Experimental results

As measured, K3Rb3Zn4Sn3Se13 (trigonal) is found to have a unit cell of a = 14.65 Å, c = 15.74 Å.
As measured, Er (hexagonal) is found to have a unit cell of a = 3.56 Å, c = 5.59 Å.
As measured, CuAlTe2 (I-42d, chalcopyrite) is found to have a unit cell of a = 5.96 Å.
NaLaTiO4 (tetragonal) was studied experimentally, and its unit cell equals a = 3.76 Å, c = 12.95 Å.
As measured, Pb3(UO2)6H2(PO4)4O4(H2O)12 (dewindtite) is found to have a unit cell of a = 16.03 Å, b = 17.26 Å, c = 13.61 Å.
As measured, C60 (fcc) is found to have a unit cell of a = 14.16 Å.
As measured, RbTa3O8 (orthorhombic) is found to have a unit cell of a = 13.07 Å, b = 7.26 Å, c = 3.85 Å.
NaCa2Al5Si13O36(H2O)16 (stilbite) was studied experimentally, and its unit cell equals a = 13.63 Å, b = 18.17 Å, c = 11.31 Å.
As measured, GaN (F-43m, zincblende) is found to have a unit cell of a = 4.54 Å.
VH2P3O10 was studied experimentally, and its unit cell equals a = 7.38 Å, b = 8.79 Å, c = 11.7 Å.
V2C (β-V2C, hcp (L'3)) was studied experimentally, and its unit cell equals a = 2.9 Å, c = 4.58 Å.
As measured, ErSi (orthorhombic) is found to have a unit cell of a = 4.19 Å, b = 10.4 Å, c = 3.79 Å.
As measured, SrCo0.7Al0.1Fe0.2O2.52 (Pm-3m, ceramic, cubic perovskite, vacuum quenched) is found to have a unit cell of a = 3.91 Å.
As measured, V4C3 (Fm-3m) is found to have a unit cell of a = 4.16 Å.
As measured, Ca11InSb9 (orthorhombic) is found to have a unit cell of a = 11.89 Å.
As measured, FeEr4S7 (Y5S7 type) is found to have a unit cell of a = 12.52 Å, b = 3.76 Å, c = 11.32 Å.
Cu2(NH4)2P6O18(H2O)8 was studied experimentally, and its unit cell equals a = 7.41 Å, b = 9.23 Å, c = 9.63 Å.
As measured, NPCl2 (poly(phosphonitrile chloride), orthorhombic, fiber axis) is found to have a unit cell of b = 4.92 Å.
As measured, Ca(Ni0.33Nb0.67)O3 (perovskite) is found to have a unit cell of a = 3.88 Å.
HfO2 (Fm-3m, fluorite) was studied experimentally, and its unit cell equals a = 5.12 Å.
NdTm3S6 (monoclinic, unique axis c (gamma angle given)) was studied experimentally, and its unit cell equals a = 10.86 Å, b = 11.17 Å, c = 3.92 Å.
SrCl2(H2O)2 (monoclinic) was studied experimentally, and its unit cell equals a = 11.71 Å, b = 6.39 Å, c = 6.67 Å.
TaN (powder, cubic) was studied experimentally, and its unit cell equals a = 4.32 Å.
As measured, Mn2Nb (P63/mmc, MgZn2 type (C14)) is found to have a unit cell of a = 4.89 Å, c = 7.97 Å.